By experiment, one obtains for TeO2 (P41212, paratellurite, polarized in (001) plane; from elastic constants, along [001]) a transverse speed of sound of 2100 m/s.

Measurements on MgAl2O4 (Fd-3m, spinel, average value) yield a transverse speed of sound of 5470 m/s.